CdCl2 (R-3m, CdCl2 type, 298 K) by measurement -> formation enthalpy -94 kcal/mol
AlN (298 K) by measurement -> formation enthalpy -75 kcal/mol
ErCl3 (298 K) by measurement -> formation enthalpy -238 kcal/mol
MnO2 by measurement -> formation enthalpy -120 kcal/mol
HgO (298 K) by measurement -> formation enthalpy -22 kcal/mol
NbOBr3 (298 K) by measurement -> formation enthalpy -179 kcal/mol
Mo5Si3 (298 K) by measurement -> formation enthalpy -66 kcal/mol
WO2 (291 K) by measurement -> formation enthalpy -130 kcal/mol